Values from experiment

formula	superconducting temperature (measured) [K]
Ba2YCu3O7 (ceramic, oxygen-deficient O7-x)	92.5